Experimental results

compound & method & density [g/cm³] \\
\hline
Nd6Ge3S14 (hexagonal, Dy6Ge2.5S14 type) & experiment & 4.91 \\
Mn2SiO4 & experiment & 4.043 \\
Ca2CuO3 (Immm, X-ray density) & experiment & 4.21 \\
Mn7Si7O21 (P-1, pyroxmangite) & experiment & 3.749 \\